Experiments find that B4C (whisker, tensile modulus along whisker axis) has a Young's modulus of 490 GPa.
Experiments find that Ba8Cu5Ge41 (298 K) has a Young's modulus of 93 GPa.
Experiment gives B4C a Young's modulus of 455 GPa.
Experiments find that Al2O3 (ruby) has a Young's modulus of 400 GPa.
Experiment gives CdSe a Young's modulus of 42 GPa.
Experiment gives Mo (>99% pure) a Young's modulus of 324 GPa.
Experiments find that Al (polycrystal, wire, tensile modulus) has a Young's modulus of 69 GPa.
Experiments find that Be (P63/mmc, hcp, in the basal plane) has a Young's modulus of 266 GPa.
Experiments find that Fe (commercially pure iron, typical value) has a Young's modulus of 211.7 GPa.
Experiment gives Mg (P63/mmc, hcp, in the basal plane) a Young's modulus of 44.82 GPa.
Experiment gives SiC (ceramic, pressureless sintered, > 98% SiC) a Young's modulus of 400 GPa.
Experiment gives ZnO (P63mc, wurtzite, 298 K) a Young's modulus of 111.2 GPa.